Laboratory data

Researchers measured RbF (cubic) and found that its heat of fusion is 22.97 kJ/mol.

When CaSiO3 (listed for wollastonite, after its 1463 K transition) is measured, the heat of fusion is 56.066 kJ/mol.

Researchers measured Ce (δ) and found that its heat of fusion is 5.46 kJ/mol.

When TiO2 is measured, the heat of fusion is 66.94 kJ/mol.

Researchers measured Pb and found that its heat of fusion is 4.806 kJ/mol.

When FeO is measured, the heat of fusion is 33.48 kJ/mol.

Researchers measured HCl (solid) and found that its heat of fusion is 2.02 kJ/mol.

Researchers measured Tl2SnS3 (monoclinic) and found that its heat of fusion is 43.2 kJ/mol.

Researchers measured KI (cubic) and found that its heat of fusion is 24 kJ/mol.

Researchers measured KCl and found that its heat of fusion is 26.53 kJ/mol.

When Na2SO4(H2O)10 (incongruent melting) is measured, the heat of fusion is 78.7 kJ/mol.

Researchers measured HgI2 and found that its heat of fusion is 19 kJ/mol.

Researchers measured P4O10 (H (hexagonal)) and found that its heat of fusion is 27.2 kJ/mol.

When MnS (at 1803 K, stated as not absolutely reliable) is measured, the heat of fusion is 26.1 kJ/mol.

When HBr (solid) is measured, the heat of fusion is 2.4074 kJ/mol.

When Na2S is measured, the heat of fusion is 20.92 kJ/mol.